[lab-measured] Ir3Si5 (approximate, undoped, from high-temperature resistivity, electrical resistivity): band gap = 1.2 eV
[lab-measured] ZrSe3 (monoclinic, indirect): band gap = 1.1 eV